Reported measurements

As measured, PH3 is found to have a heat of fusion of 0.2679 kcal/mol.
MoCl5 was studied experimentally, and its heat of fusion equals 4.5 kcal/mol.
B2S3 was studied experimentally, and its heat of fusion equals 11.6 kcal/mol.
TcF6 (cubic) was studied experimentally, and its heat of fusion equals 1.128 kcal/mol.
As measured, LuF3 is found to have a heat of fusion of 8 kcal/mol.
S was studied experimentally, and its heat of fusion equals 0.4 kcal/mol.
Te (hexagonal) was studied experimentally, and its heat of fusion equals 4.17 kcal/mol.
Se was studied experimentally, and its heat of fusion equals 1.472 kcal/mol.
PbB4O7 (orthorhombic) was studied experimentally, and its heat of fusion equals 31.5 kcal/mol.
As measured, N3P3F6 is found to have a heat of fusion of 5.3 kcal/mol.
As measured, H2O (ice I) is found to have a heat of fusion of 1.435 kcal/mol.
As measured, S (after transition from rhombic to monoclinic) is found to have a heat of fusion of 0.4105 kcal/mol.
As measured, TbTl3 (Pm-3m, AuCu3 type) is found to have a heat of fusion of 12.54 kcal/mol.
As measured, InP (F-43m, sphalerite) is found to have a heat of fusion of 15.2 kcal/mol.
Pd (fcc) was studied experimentally, and its heat of fusion equals 4 kcal/mol.
As measured, MnS (green) is found to have a heat of fusion of 6.24 kcal/mol.